Laboratory data

As measured, LaAlO3 (pseudocubic perovskite cell, substrate) is found to have a unit cell of a = 3.794 Å.